Experimental results

Experiment gives AlAs (298 K) a hole mobility of 180 cm²/(V s).

Experiments find that GaAs (F-43m, zincblende, typical moderately doped material, 300 K) has a hole mobility of 400 cm²/(V s).